Reported measurements

By experiment, one obtains for Eu (Im-3m, bcc, approximate, mean, 73 to 1053 K) a linear thermal expansion coefficient of 26 10⁻⁶/K. Measurements on RhSb3 (Im-3, skutterudite) yield a linear thermal expansion coefficient of 12.7 10⁻⁶/K. Measurements on LaF3 (P-3c1, hexagonal, along c) yield a linear thermal expansion coefficient of 11 10⁻⁶/K. Measurements on Mo2C (hexagonal, along c, 298 K) yield a linear thermal expansion coefficient of 7.5 10⁻⁶/K. By experiment, one obtains for CaF2 (at 273 or 293 K) a linear thermal expansion coefficient of 18.7 10⁻⁶/K. Measurements on GaPO4 (low cristobalite, orthorhombic, mean below transition to cubic phase, along a) yield a linear thermal expansion coefficient of 18.5 10⁻⁶/K. By experiment, one obtains for TaSi2 (hexagonal, along c) a linear thermal expansion coefficient of 8.8 10⁻⁶/K. By experiment, one obtains for InP a linear thermal expansion coefficient of 3.9 10⁻⁶/K. Measurements on WC (1273 K) yield a linear thermal expansion coefficient of 4.9 10⁻⁶/K. Measurements on Ti (99.9% Ti, 293 K) yield a linear thermal expansion coefficient of 8.41 10⁻⁶/K. Measurements on BeO (ceramic, 99.5% BeO) yield a linear thermal expansion coefficient of 6.4 10⁻⁶/K. By experiment, one obtains for CaCO3 (calcite, along c, 273 K) a linear thermal expansion coefficient of 25.57 10⁻⁶/K. By experiment, one obtains for YCa4O(BO3)3 (Cm, along principal dielectric axis z, along z) a linear thermal expansion coefficient of 5.52 10⁻⁶/K. By experiment, one obtains for Al2O3 (ceramic, 99.6% Al2O3 substrate, 298 to 1273 K) a linear thermal expansion coefficient of 8.3 10⁻⁶/K. By experiment, one obtains for Ba3Gd3Co2Fe2Ni2O18 (double perovskite, oxygen-deficient (O6-delta), high-temperature range, may include chemical expansion, 873 to 1173 K) a linear thermal expansion coefficient of 16.8 10⁻⁶/K. By experiment, one obtains for ZrO2 (1400 K) a linear thermal expansion coefficient of 11.6 10⁻⁶/K. Measurements on YAlO3 (deformed perovskite, along b) yield a linear thermal expansion coefficient of 11.7 10⁻⁶/K. Measurements on SrZr4(PO4)6 (ceramic, NZP type, bulk, 298 to 1073 K) yield a linear thermal expansion coefficient of 2.62 10⁻⁶/K. Measurements on NaH3(SeO3)2 (mean over range starting at the 194 K transition, along principal axis 3 in (010) plane, 193 to 243 K) yield a linear thermal expansion coefficient of 29 10⁻⁶/K. By experiment, one obtains for ZnS (m-ZnS grade) a linear thermal expansion coefficient of 7 10⁻⁶/K. By experiment, one obtains for W (294 K) a linear thermal expansion coefficient of 4.61 10⁻⁶/K. Measurements on S (298 K) yield a linear thermal expansion coefficient of 64.8 10⁻⁶/K. By experiment, one obtains for GaN (P63mc, wurtzite, along c, 700 to 750 K) a linear thermal expansion coefficient of 6.1 10⁻⁶/K. By experiment, one obtains for Si3N4 (ceramic, sintered, approximate typical value) a linear thermal expansion coefficient of 3.2 10⁻⁶/K. By experiment, one obtains for Cu (Fm-3m, fcc, 298 to 1356 K) a linear thermal expansion coefficient of 22.2 10⁻⁶/K. By experiment, one obtains for Sc (along c, 293 K) a linear thermal expansion coefficient of 14 10⁻⁶/K. Measurements on Tl (293 K) yield a linear thermal expansion coefficient of 28.7 10⁻⁶/K. Measurements on CuI (80 K) yield a linear thermal expansion coefficient of 11.5 10⁻⁶/K. Measurements on Ti (polycrystal, 78 to 293 K) yield a linear thermal expansion coefficient of 6.8 10⁻⁶/K. Measurements on Al2TiO5 (pseudobrookite, Cmcm axis setting, along a, 293 to 1293 K) yield a linear thermal expansion coefficient of -3 10⁻⁶/K. By experiment, one obtains for TiO2 (tetragonal, along c) a linear thermal expansion coefficient of 8.97 10⁻⁶/K.